Experimental results

In the laboratory, Cd0.24Hg0.76Te (6.9e+15 carriers per cm³, n-type, as-grown, many extended defects, 77 K) shows an electron mobility of 2 m²/(V s).

According to lab measurements, HgTe0.2Se0.8 (F-43m, polycrystal, 8.7e+17 carriers per cm³, zincblende, Hall, 373 K) has an electron mobility of 0.99 m²/(V s).

According to lab measurements, (Cd0.7Zn0.28Mn0.02)3As2 (1e+18 carriers per cm³, Hall, 4.2 K) has an electron mobility of 3.5 m²/(V s).

According to lab measurements, GaAs (main valley, 300 K) has an electron mobility of 0.88 m²/(V s).

In the laboratory, Pb0.78Sn0.22Te (n-type, doped with about 0.6 at.% In, Hall, 77 K) shows an electron mobility of 3.2 m²/(V s).

In the laboratory, InSb (77 K) shows an electron mobility of 70 m²/(V s).

According to lab measurements, InSb (F-43m, 1e+17 carriers per cm³, zincblende, 300 K) has an electron mobility of 8 m²/(V s).

In the laboratory, GaAs (semi-insulating, Cr-doped, from mixed-conduction analysis, Hall, 298 K) shows an electron mobility of 0.47 m²/(V s).

In the laboratory, PbTe (3.2e+18 carriers per cm³, n-type, PbI2-doped ingot, Hall, 298 K) shows an electron mobility of 0.15 m²/(V s).

In the laboratory, GaAs (highest observed, 300 K) shows an electron mobility of 0.9 m²/(V s).

According to lab measurements, CdS (intrinsic, drift, 300 K) has an electron mobility of 0.03 m²/(V s).

According to lab measurements, Ge (approximate, 298 K) has an electron mobility of 0.4 m²/(V s).

In the laboratory, HgTe0.8Se0.2 (F-43m, polycrystal, 3.3e+17 carriers per cm³, zincblende, Hall, 77 K) shows an electron mobility of 1.37 m²/(V s).

According to lab measurements, GaAs (film, 2e+14 carriers per cm³, n-type, ALD grown, 77 K) has an electron mobility of 6.5 m²/(V s).

In the laboratory, CdTe (F-43m, ZnS type, approximate value, 300 K) shows an electron mobility of 0.12 m²/(V s).

According to lab measurements, Si (Fd-3m, diamond, highest reported value, Hall, 300 K) has an electron mobility of 0.14 m²/(V s).

In the laboratory, HgTe (as-grown n-type, Hall, 78 K) shows an electron mobility of 7 m²/(V s).

According to lab measurements, Bi (along binary, 300 K) has an electron mobility of 3.18 m²/(V s).

According to lab measurements, Bi2Te3 (1.9e+19 carriers per cm³, n-type, Te-doped, approximate, 4.2 K) has an electron mobility of 1 m²/(V s).

In the laboratory, PbS shows an electron mobility of 0.1 m²/(V s).

In the laboratory, InP (intrinsic) shows an electron mobility of 0.47 m²/(V s).

According to lab measurements, In0.53Ga0.47As (300 K) has an electron mobility of 1.38 m²/(V s).

According to lab measurements, InSb (film, 1.1e+16 carriers per cm³, n-type, undoped, 3.5 um epilayer on GaAs, Hall) has an electron mobility of 3.9 m²/(V s).

In the laboratory, Bi (along bisectrix, 80 K) shows an electron mobility of 1.4 m²/(V s).

In the laboratory, HgTe0.6Se0.4 (F-43m, polycrystal, 7e+17 carriers per cm³, zincblende, Hall, 293 K) shows an electron mobility of 1.22 m²/(V s).

According to lab measurements, AlSb (1e+14 carriers per cm³, Hall, 300 K) has an electron mobility of 0.01 m²/(V s).

According to lab measurements, InAs (film, 5.4e+15 carriers per cm³, undoped epitaxial layer on n++-InAs, 77 K) has an electron mobility of 4.3 m²/(V s).

In the laboratory, GaAs (pure material, approximate) shows an electron mobility of 0.9 m²/(V s).

In the laboratory, Si0.5Ge0.5 (300 K) shows an electron mobility of 0.017 m²/(V s).

According to lab measurements, Ge (2e+13 carriers per cm³, high purity, n-type, 77 K) has an electron mobility of 3 m²/(V s).

In the laboratory, HgSe (F-43m, polycrystal, 2.2e+18 carriers per cm³, zincblende, Hall, 373 K) shows an electron mobility of 0.43 m²/(V s).

In the laboratory, CdTe (4.3e+13 carriers per cm³, n-type, high purity, 63 K) shows an electron mobility of 2.5 m²/(V s).